MgAl2O4 (Fd-3m, ceramic, spinel) by measurement -> Vickers hardness 15.2 GPa
SiC (ceramic, α, sintered) by measurement -> Vickers hardness 28 GPa
Ti2O3 (rhombohedral) by measurement -> Vickers hardness 9.8 GPa
TaB2 by measurement -> Vickers hardness 25 GPa
TiO2 (ceramic, sintered, approximate value) by measurement -> Vickers hardness 7 GPa
GaN by measurement -> Vickers hardness 12 GPa
SiO2 (amorphous) by measurement -> Vickers hardness 7 GPa
SiC (ceramic, hot pressed 2200 C with 1.25 wt% AlN additive, mostly 6H) by measurement -> Vickers hardness 22.4 GPa